When BaTiO3 is measured, the static permittivity is 1100.
Researchers measured Sr3ZnTa2O9 (ceramic, microwave frequency) and found that its static permittivity is 28.